CsI (Tl-activated scintillator) was studied experimentally, and its melting point equals 621 °C.
As measured, YVO4 (I41/amd, zircon type, Nd-doped, approximate) is found to have a melting point of 1810 °C.
As measured, NiTi (near-equiatomic alloy) is found to have a melting point of 1310 °C.
NaHg4 (incongruent (peritectic)) was studied experimentally, and its melting point equals 156 °C.
As measured, CaF2 is found to have a melting point of 1395 °C.
SrO (in air) was studied experimentally, and its melting point equals 2599 °C.
As measured, P4S3 (congruent) is found to have a melting point of 174 °C.
Ir3Si5 (incongruent, peritectic) was studied experimentally, and its melting point equals 1402 °C.
Tl2S3 (amorphous, in nitrogen flow) was studied experimentally, and its melting point equals 260 °C.
As measured, K3Sb (P63/mmc, hexagonal) is found to have a melting point of 812 °C.
GeTe (Fm-3m, NaCl type) was studied experimentally, and its melting point equals 725 °C.
As measured, Dy is found to have a melting point of 1404 °C.
As measured, BaGe is found to have a melting point of 1145 °C.
As measured, HBO2 (II, monoclinic) is found to have a melting point of 200.9 °C.
As measured, SiC is found to have a melting point of 2827 °C.
LiH was studied experimentally, and its melting point equals 686.5 °C.